composition, source, volume thermal expansion coefficient [10⁻⁶/K]
K2CO3 (195 to 292 K), lab-measured, 130
"H2O (ice, 93 K)", lab-measured, 30
"Rb (Im-3m, bcc (A2), 273 to 296 K)", lab-measured, 270
"Na0.99Ca0.01Al1.01Si2.99O8 (plagioclase, 300 K)", lab-measured, 15.4
NaCl, lab-measured, 120.4
KNO3 (195 to 291 K), lab-measured, 210
"ZrW2O8 (P212121, orthorhombic, approximate, 298 K)", lab-measured, -1
"K (bcc, solid near melting point)", lab-measured, 250
"Mg2SiO4 (Pnma, forsterite, from polynomial fit to measured V(T), 1200 K)", lab-measured, 45.33
AlCl3 (90 to 195 K), lab-measured, 60
"AgCl (Fm-3m, rock salt, 300 K)", lab-measured, 93
"Mg2SiO4 (Pnma, forsterite, 298 K)", lab-measured, 27.7
"KBr (Fm-3m, rock salt, 300 K)", lab-measured, 116.4
V, lab-measured, 24.9
Ag (solid at the melting point), lab-measured, 81
Co (298 K), lab-measured, 37
NiSb2 (300 K), lab-measured, 53
Fe2SiO4 (700 K), lab-measured, 32.2
Na (85 to 290 K), lab-measured, 186.5
"CaCO3 (R-3c, calcite, 600 K)", lab-measured, 27.64
"H2O (ice I, bulk ice, averaged and smoothed data, 220 K)", lab-measured, 125
"CaAl2Si2O8 (anorthite, 293 to 673 K)", lab-measured, 15.1
"S (Fddd, alpha orthorhombic, 286 to 323 K)", lab-measured, 223
W (293 K), lab-measured, 13.5